Task: give the experimental result for Gd2(SO4)3(H2O)8 (298 K).
Answer: formation enthalpy -1513 kcal/mol

Q: What formation enthalpy has been measured for Mg(NO3)2 (298 K)?
A: -188.77 kcal/mol.

Task: give the experimental result for CoBr2 (CdI2 type, 298 K).
Answer: formation enthalpy -51 kcal/mol

Task: give the experimental result for U2N3 (298 K).
Answer: formation enthalpy -169 kcal/mol